compound & method & activation energy of diffusion [eV] \\
\hline
NaCl (low impurity concentration limit, for Ca, 953 to 1068 K) & experiment & 1.55 \\
CsCl (for Cl, 763 to 883 K) & experiment & 1.56 \\
Fe (α, for N) & experiment & 0.80842 \\
Si (low dopant concentration, below 1e18 cm-3, for Ga) & experiment & 3.39 \\
ZrSiO4 (I41/amd, zircon, for U, in the basal plane, 1673 to 1923 K) & experiment & 7.2416 \\
Li2SO4 (fcc, for Pb) & experiment & 0.32 \\
Ti (dilute, for Fe, 1177 to 1557 K) & experiment & 1.39 \\
Si (approximate value, for Si) & experiment & 5 \\
V (α, for D, 203 to 403 K) & experiment & 0.073 \\
CaMgSi2O6 (diopside, QFM oxygen buffer, for Dy, in the basal plane) & experiment & 4.7779 \\
CeO2 (cubic, 0.5% Gd-doped, for Zr) & experiment & 5.5 \\
Zr0.85Ca0.15O1.85 (fluorite, for O) & experiment & 1.22 \\